Experiment gives AlPO4 (clamped, along a) a static permittivity of 4.6.

Experiment gives LaSrAlO4 (I4/mmm, K2NiF4 type, 298 K) a static permittivity of 17.

Experiments find that GaN (P63mc, wurtzite, average) has a static permittivity of 10.

Experiment gives LaSrGaO4 (tetragonal, along a) a static permittivity of 25.

Experiment gives BaZr0.30Ti0.70O3 (film, perovskite, zero bias field, polycrystalline PLD film on Pt/Ti/SiO2/Si) a static permittivity of 485.

Experiments find that BaTiO3 (ceramic, grain size 10 um, 298 K) has a static permittivity of 1800.

Experiments find that CdS (constant strain (clamped), along c) has a static permittivity of 9.5.

Experiments find that TiO2 (ceramic, at 6 GHz, ±5%) has a static permittivity of 96.

Experiment gives Si a static permittivity of 11.

Experiments find that InP (cubic, 298 K) has a static permittivity of 12.

Experiment gives CaCO3 (aragonite) a static permittivity of 7.4.

Experiment gives NaBr (Fm-3m, NaCl type) a static permittivity of 6.1.

Experiment gives Ba6Ta4TiO18 (ceramic, microwave frequency) a static permittivity of 27.

Experiment gives TiO2 (P42/mnm, film, rutile, approximate, ALD film in MIM capacitor with RuO2 bottom electrode) a static permittivity of 140.

Experiment gives LiTaO3 (R3c, LiNbO3 type, at 1 kHz) a static permittivity of 47.

Experiments find that TiO2 (P42/mnm, ceramic, rutile, at microwave frequency) has a static permittivity of 100.

Experiment gives CdS (hexagonal (6mm), unclamped, along c) a static permittivity of 10.

Experiments find that Al2O3 (ceramic, 99.5% purity) has a static permittivity of 10.

Experiments find that TiO2 (P42/mnm, rutile, at 1 MHz, along c, 298 K) has a static permittivity of 173.

Experiment gives Al2O3 (amorphous, film) a static permittivity of 9.

Experiment gives RbI (Fm-3m, NaCl structure, at 1 MHz, 289 K) a static permittivity of 4.8.

Experiments find that GaAs (300 K) has a static permittivity of 13.

Experiment gives Sm0.3Y0.7TiNbO6 (ceramic, at microwave frequency) a static permittivity of 20.

Experiments find that BaTiO3 (film, rf sputtered at 720 C, 1.3 um thick) has a static permittivity of 700.